In the laboratory, Al63Cu25Fe12 (icosahedral quasicrystal) shows a melting point of 1169 K.
According to lab measurements, CaCl2(H2O)6 (salt hydrate, melts in its water of crystallisation) has a melting point of 303 K.
In the laboratory, ZnO (P63mc, wurtzite) shows a melting point of 2248 K.
According to lab measurements, TlF (tetragonal) has a melting point of 595 K.
According to lab measurements, Ba has a melting point of 998 K.
According to lab measurements, CdF2 has a melting point of 1345 K.
In the laboratory, Te6O5F26 shows a melting point of 321 K.
According to lab measurements, CaO (Fm-3m, NaCl type) has a melting point of 3174 K.
According to lab measurements, Mn4Al (liquidus maximum of Mn-Al phase diagram) has a melting point of 1588 K.
According to lab measurements, B4C (rhombohedral) has a melting point of 2720 K.
In the laboratory, Cs (cubic) shows a melting point of 301.9 K.
In the laboratory, H2O (P63/mmc, ice Ih) shows a melting point of 273.1 K.
According to lab measurements, SiI4 (SnI4 type) has a melting point of 394 K.
In the laboratory, I2 (triple point) shows a melting point of 386.7 K.
According to lab measurements, Mo has a melting point of 2900 K.
In the laboratory, AuPb3 (incongruent) shows a melting point of 490 K.
In the laboratory, PbFCl (P4/nmm, PbFCl type) shows a melting point of 874 K.
According to lab measurements, Ti (cubic) has a melting point of 1941 K.
In the laboratory, HoBr3 (FeCl3 type) shows a melting point of 1192 K.
In the laboratory, Sb2Te3 (rhombohedral) shows a melting point of 894 K.
In the laboratory, Al shows a melting point of 933.3 K.
According to lab measurements, POI3 has a melting point of 325 K.
According to lab measurements, Ca (Crystal II) has a melting point of 1115 K.
According to lab measurements, Li2CO3 has a melting point of 993 K.